[measured] C (Fd-3m, diamond): breakdown field = 5 MV/cm
[measured] Ge (approximate, abrupt junction, impurity concentration 4e15 cm-3): breakdown field = 0.2 MV/cm
[measured] SiC (P63mc, 4H, doping-dependent, along c, 298 K): breakdown field = 2.8 MV/cm
[measured] SiC (F-43m, 3C, donor doping 5e15 cm-3): breakdown field = 1.5 MV/cm
[measured] Al2O3 (bulk alumina): breakdown field = 0.13 MV/cm
[measured] BeO (ceramic, 99.5% pure, average RMS value at 60 Hz): breakdown field = 0.1 MV/cm
[measured] SiO2 (amorphous, film, dc, steam-grown on Si, about 6000 A thick, Si positive): breakdown field = 5 MV/cm
[measured] NaCl (dc, 0.002 cm thick, along [110], 298 K): breakdown field = 2 MV/cm
[measured] SiO2 (amorphous): breakdown field = 0.32 MV/cm
[measured] Si: breakdown field = 0.41 MV/cm
[measured] Al2O3 (ceramic, 99.5% alumina): breakdown field = 0.087 MV/cm
[measured] SiO2 (amorphous, vitreous): breakdown field = 5.4 MV/cm
[measured] Al2O3 (polycrystal, 99.99% pure): breakdown field = 0.15 MV/cm
[measured] KCl (mean of 25 specimens, annealed then plastically deformed, 293 K): breakdown field = 1.2 MV/cm
[measured] SiO2 (amorphous, silica glass): breakdown field = 7 MV/cm
[measured] SiC (P63mc, 6H): breakdown field = 3.2 MV/cm